[experimental] NiSO4 (Cmcm, CrVO4 type, for Ni): ordered moment = 2.1 μB
[experimental] DyP (below magnetic ordering temperature, for Dy): ordered moment = 9.52 μB
[experimental] YFe10V2 (I4/mmm, ThMn12 type, 8j site, for Fe, 4.2 K): ordered moment = 1.95 μB
[experimental] FeV (Pm-3m, CsCl type, ordered, approximate, derived from sublattice moments of 80% ordered sample, for Fe): ordered moment = 1.14 μB
[experimental] TbCu2Ge2 (for Tb): ordered moment = 8.48 μB
[experimental] Fe (net of 3d and 4s parts, for Fe): ordered moment = 2.18 μB
[experimental] CoAl0.5Fe1.5O4 (Fd-3m, spinel, octahedral B site, for Fe, 295 K): ordered moment = 3.81 μB
[experimental] Cu0.37Mn0.83Al0.80 (Pm-3m, κ, CsCl type, Mn at 0,0,0 site (0.69 Mn, 0.31 Cu), partly ordered, for Mn, 298 K): ordered moment = 1.4 μB
[experimental] ErRh4B4 (tetragonal, spontaneous, low-temperature saturated value, for Er, 0 K): ordered moment = 5.6 μB
[experimental] Nd3Co3Ni10B2 (1a site, for Nd, 100 K): ordered moment = 1.2 μB
[experimental] TbCrO3 (Pnma, for Cr, 4.2 K): ordered moment = 2.85 μB
[experimental] PrBa2Cu4O8 (powder, saturation, for Pr, along c): ordered moment = 0.61 μB
[experimental] V2O3 (monoclinic, low-temperature antiferromagnetic semiconducting state, for V): ordered moment = 1.2 μB
[experimental] NdCo4B (P6/mmm, 1b site, for Nd, 2 K): ordered moment = 2 μB
[experimental] FeMnAs (for Mn): ordered moment = 3.6 μB
[experimental] RbNiCl3 (extrapolated to 0 K, for Ni): ordered moment = 1.6 μB
[experimental] NiO (Fm-3m, NaCl type, for Ni): ordered moment = 1.8 μB
[experimental] PuP (powder, for Pu): ordered moment = 0.77 μB
[experimental] Cr (bcc, peak amplitude of incommensurate spin-density wave, for Cr, 4.2 K): ordered moment = 0.62 μB
[experimental] UNi2Al3 (for U): ordered moment = 0.24 μB
[experimental] V2O3 (monoclinic, low-temperature antiferromagnetic insulating phase, for V): ordered moment = 1.2 μB
[experimental] La0.977Mn0.977O3 (Pnma, orthorhombic perovskite, total of ferromagnetic and antiferromagnetic components, for Mn): ordered moment = 3.26 μB
[experimental] MnAs (powder, form factor extrapolated to H = 0, for Mn, 293 K): ordered moment = 2.7 μB
[experimental] Mn3B4 (Immm, powder, Mn at 2(c) site, for Mn): ordered moment = 2.92 μB